Experimental results

Researchers measured Al and found that its vacancy formation energy is 17 kcal/mol. Researchers measured Au (for Au) and found that its vacancy formation energy is 21.62 kcal/mol. Researchers measured Pt (average of experimental values) and found that its vacancy formation energy is 30 kcal/mol.